Reported measurements

[measured] Fe2O3 (α, hematite, 298 K): heat capacity = 105 J/(mol K)
[measured] Zn (0.08% Pb, 273 to 373 K): heat capacity = 26 J/(mol K)
[measured] FeCO3 (R-3c, siderite, 298 K): heat capacity = 82 J/(mol K)
[measured] Cu3Sb (mean over 17-100 C, 290 to 373 K): heat capacity = 100 J/(mol K)
[measured] NbC0.83 (carbon-vacancy ordered state, 298.18 K): heat capacity = 34 J/(mol K)
[measured] NiFe2O4 (inverse spinel, 300 K): heat capacity = 146 J/(mol K)
[measured] Sn (white β-tin, 293 K): heat capacity = 26 J/(mol K)
[measured] Al4C3 (298.15 K): heat capacity = 116 J/(mol K)
[measured] Ir (fcc): heat capacity = 25 J/(mol K)
[measured] Ni (listed as cv, with cp - cv neglected, 298 K): heat capacity = 28 J/(mol K)
[measured] Bi (mean over temperature range, 295 to 373 K): heat capacity = 26 J/(mol K)
[measured] S4N4H4 (298 K): heat capacity = 191 J/(mol K)
[measured] Ni (298 K): heat capacity = 26 J/(mol K)
[measured] Au (298.46 K): heat capacity = 25 J/(mol K)
[measured] Si (mean over 0 to 100 °C, 273 to 373 K): heat capacity = 19 J/(mol K)
[measured] YI3 (298 K): heat capacity = 96 J/(mol K)